Reported measurements

formula & method & melting point [°C] \\
\hline
Li2SO4 (fcc high-temperature phase (I)) & experiment & 860 \\
B10H14 & experiment & 98.78 \\
Nb5Ge3 (congruent) & experiment & 2150 \\
U3Si2 (congruent) & experiment & 1665 \\
La2S3 & experiment & 2000 \\
MgSiO3 (protoenstatite, incongruent, to forsterite plus liquid) & experiment & 1557 \\
Ni & experiment & 1453 \\
NaCl (halite) & experiment & 800 \\
BaCl2 & experiment & 959.8 \\
HNO3(H2O) (solid) & experiment & -37 \\
ReB2 (approximate) & experiment & 2400 \\
Zr & experiment & 1856 \\